formula, source, monoclinic angle β [°]
"Fe5C2 (χ, 298 K)", measured, 97.75
"Li2CoSiO4 (γ_0, P2_1/n)", measured, 90.6
Os(NO)(NH3)4(NO3)Cl2(H2O)0.5, measured, 97.01
SrCaB14O20(OH)6(H2O)5 (strontioginorite), measured, 101.6
"Ca3Si2O7 (powder, doped with 0.015 Eu2+, 298 K)", measured, 119.59
NdCl3(H2O)6 (monoclinic), measured, 93.75
CaBePO4OH (hydroxylherderite), measured, 90
"(Zn0.70Ni0.30)3(PO4)2 (powder, γ)", measured, 94.48
NaB3O3(OH)4 (ameghinite), measured, 104.38
CsAg(PO3)2, measured, 97.42
NaNbO2F2 (monoclinic), measured, 101.7
Pb4Zn2(SiO4)(Si2O7)(SO4) (queitite), measured, 108.2
LiFe(WO4)2, measured, 90.3
"NaCuF3 (powder, monoclinic distorted perovskite, 298 K)", measured, 86.9
(YS)1.23NbS2 (NbS2 (H) subcell of misfit layer compound), measured, 92.62
"Cr2(MoO4)3 (monoclinic, 298 K)", measured, 125.32
RbEu(SO4)2(H2O)4 (powder), measured, 96.27
"Al2Se3 (α, monoclinic)", measured, 121.1
Mn2AsO4(OH) (sarkinite), measured, 108.7
Pb2(BO2)(OH)SO4 (monoclinic), measured, 98.643
K0.33MoO3 (monoclinic red bronze), measured, 92.34
CrI2 (monoclinic), measured, 115.6
NaLaMgWO6 (A- and B-site ordered double perovskite), measured, 90.14
CaAl2Si7O18(H2O)7 (stilbite), measured, 92
Co4Al13, measured, 107.9
Mg2Na3P5O16, measured, 90.15
"CoBr2(H2O)6 (CoCl2·6H2O type, 298 K)", measured, 124.71
"BiVO4 (powder, monoclinic scheelite)", measured, 90.287
MoOCl2 (monoclinic cell), measured, 104.8
BaCl2(H2O)2 (monoclinic), measured, 91.1
TbP5O14 (type I), measured, 90.49
Ni(IO3)2(H2O)4, measured, 100.7